Values from experiment

Measurements on GaN (P63mc, wurtzite, A1, zero-pressure value from fit, 298 K) yield a zone-centre TO phonon of 530.9 cm⁻¹.
By experiment, one obtains for C (Fd-3m, diamond, unstressed, approximate value) a zone-centre TO phonon of 1332.3 cm⁻¹.
By experiment, one obtains for KCl (298 K) a zone-centre TO phonon of 144 cm⁻¹.
Measurements on Ge (Fd-3m, TO and LO equal) yield a zone-centre TO phonon of 300.7 cm⁻¹.
Measurements on ZnO (P63mc, wurtzite, A1) yield a zone-centre TO phonon of 381 cm⁻¹.
By experiment, one obtains for Si (bulk, unstrained) a zone-centre TO phonon of 520.1 cm⁻¹.
Measurements on AlSb (cubic) yield a zone-centre TO phonon of 319 cm⁻¹.
By experiment, one obtains for CaF2 (fluorite) a zone-centre TO phonon of 257 cm⁻¹.